Values from experiment

PCl5 (298 K) by measurement -> formation enthalpy -446 kJ/mol
K4Fe(CN)6(H2O)3 (298 K) by measurement -> formation enthalpy -1398.7 kJ/mol
LiBO2 (298.15 K) by measurement -> formation enthalpy -1032.2 kJ/mol
Hg(NO3)2(H2O)0.5 (298 K) by measurement -> formation enthalpy -389.2 kJ/mol
Pr(NO3)3(H2O)6 (hexahydrate) by measurement -> formation enthalpy -3080 kJ/mol
RbCl (298 K) by measurement -> formation enthalpy -435.4 kJ/mol
NH4NO2 (solid, 298 K) by measurement -> formation enthalpy -256.5 kJ/mol
Fe2O3 (298 K) by measurement -> formation enthalpy -826.1 kJ/mol
NiSb (hexagonal, 298 K) by measurement -> formation enthalpy -66 kJ/mol
Tm2O3 (Ia-3, C-type cubic (bixbyite), 298 K) by measurement -> formation enthalpy -1890 kJ/mol
(NH4)3PO4(H2O)3 (298 K) by measurement -> formation enthalpy -2555.6 kJ/mol
AlO(OH) (boehmite, recommended value, 298 K) by measurement -> formation enthalpy -996.1 kJ/mol